AgAlO2 possesses a band gap of about 2.95 eV. Ag2Mo3Te3O16 possesses a band gap of about 2.85 eV.